RbBr (vacancies plus vacancy pairs, for Br, 873 to 948 K) by measurement -> activation energy of diffusion 2 eV
SiO2 (amorphous, film, Ga2O3 vapor, H2 + N2 + H2O, for Ga) by measurement -> activation energy of diffusion 4.2 eV
La0.6Ca0.4Fe0.2Co0.8O3 (for O, 973 to 1173 K) by measurement -> activation energy of diffusion 1.4 eV
ZnO (atomic deuterium in plasma-exposed bulk ZnO, for D) by measurement -> activation energy of diffusion 0.17 eV
Si (intrinsic, inert ambient, for As) by measurement -> activation energy of diffusion 4 eV
ZnS (for In, 1023 to 1273 K) by measurement -> activation energy of diffusion 2.2 eV
NaBr (above 450 C, for Br) by measurement -> activation energy of diffusion 2 eV
NaCl (for Ca, 892 to 1010 K) by measurement -> activation energy of diffusion 1.1 eV
Si (slow component, for Pm, 1003 to 1543 K) by measurement -> activation energy of diffusion 1.2 eV
CaF2 (Fm-3m, fluorite, extrinsic, dopant unknown, for F) by measurement -> activation energy of diffusion 0.36 eV
Ce (δ (bcc), for Ce) by measurement -> activation energy of diffusion 0.88 eV
Al (self-diffusion, accepted value, for Al) by measurement -> activation energy of diffusion 1.3 eV
KCl (O2- ion, for O) by measurement -> activation energy of diffusion 1.2 eV
Ni (for Co) by measurement -> activation energy of diffusion 3 eV
Si (amorphous, film, undoped a-Si:H, 9.4 at.% H, for H) by measurement -> activation energy of diffusion 1.5 eV
TiCuH0.94 (from T2 and T1D relaxation times, for H) by measurement -> activation energy of diffusion 0.8 eV